What is the band gap of erbium (Er)? It has none, as it is a metal.

The conduction band of SrEr2S4 lies 3.54 eV above its valence band.

Consider MgEr2S4, which has a band gap of approximately 2.38 eV.

Dysprosium (Dy) is a metallic conductor, and has no band gap.